[experimental] AlN (298 K): thermal conductivity = 321 W/(m K)